Measured properties

SiC (6H, donor, quasicubic (k1) C site, thermal ionization, for N) | measured | defect level below the conduction band 137.6 meV
Hg0.61Cd0.39Te (film, deep donor, As on Hg site, As-implanted MBE film, for As) | measured | defect level below the conduction band 8.5 meV
GaN (film, shallow donor, MBE-grown on freestanding GaN, attributed to O, for O) | measured | defect level below the conduction band 32.6 meV
SiC (P63mc, 6H, donor, hexagonal site, N_D 7.8e18 cm-3, for N) | measured | defect level below the conduction band 72 meV
Si (for Na) | measured | defect level below the conduction band 31.5 meV
Si (donor, excited state 3p±, for As) | measured | defect level below the conduction band 3.1 meV
Si (donor, 1s(A1) ground state, for P) | measured | defect level below the conduction band 45.59 meV
GaAs (donor, approximate, for S) | measured | defect level below the conduction band 6 meV
SiC (P63mc, 4H, donor, shallower level, assigned to hexagonal site, for S) | measured | defect level below the conduction band 275 meV
GaAs (donor, As site, for Te) | measured | defect level below the conduction band 5.8 meV
Si (donor, excited state 1s(T2), for Sb) | measured | defect level below the conduction band 32.9 meV
Si (donor, ground state, for Sb) | measured | defect level below the conduction band 42.73 meV
Si (double donor, first donor level (0/+), for Te) | measured | defect level below the conduction band 199 meV
SiC (P63mc, 4H, acceptor, substitutional on Si site, for V) | measured | defect level below the conduction band 806 meV
ZnO (donor, interstitial, for H) | measured | defect level below the conduction band 30 meV
CdF2 (shallow effective-mass donor, ionization energy, for Y) | measured | defect level below the conduction band 110 meV
GaN (donor, activation energy, for Si) | measured | defect level below the conduction band 17 meV
GaN (donor, N site, for O) | measured | defect level below the conduction band 33.5 meV
Si (negatively charged donor (second electron), isolated P, for P) | measured | defect level below the conduction band 1.7 meV
Si (donor, ground state 1s(A1), for P) | measured | defect level below the conduction band 45.5 meV
C (Fd-3m, film, diamond, donor, ground state, for P) | measured | defect level below the conduction band 604 meV
SiC (6H, donor, hexagonal (h) site, for N) | measured | defect level below the conduction band 81 meV
Si (donor, for Ti) | measured | defect level below the conduction band 300 meV
Ge (donor, substitutional, for P) | measured | defect level below the conduction band 12.9 meV